[measured] UO2 (annealed in W crucible in vacuum, for Xe): activation energy of diffusion = 3.9 eV
[measured] Ag (for H, 473 to 1053 K): activation energy of diffusion = 0.32523 eV
[measured] Pd33.3Zr66.7 (amorphous, hydrogenated, for H, 270 to 365 K): activation energy of diffusion = 0.25 eV
[measured] SiO2 (amorphous, for Fe): activation energy of diffusion = 1.51 eV
[measured] Au (0-8.8 at% Ag, for Ag, 1073 to 1293 K): activation energy of diffusion = 1.67 eV
[measured] TiCuH1.3 (amorphous, metallic glass, highest of four activation energies, high-temperature end of 110-420 K, for H): activation energy of diffusion = 0.4 eV
[measured] Al2O3 (R-3c, α, self-diffusion, possibly grain-boundary enhanced or extrinsic, for Al): activation energy of diffusion = 4.94 eV
[measured] GaAs (low doping, neutral-vacancy term, for Se): activation energy of diffusion = 4.16 eV
[measured] Si (mean of several published measurements, for As): activation energy of diffusion = 4.14 eV
[measured] RbAl11O17 (β-alumina, self-diffusion of the mobile ion, for Rb): activation energy of diffusion = 0.312 eV
[measured] VH0.45 (for H, 73 to 300 K): activation energy of diffusion = 0.07 eV
[measured] Si (intrinsic, for In): activation energy of diffusion = 3.9 eV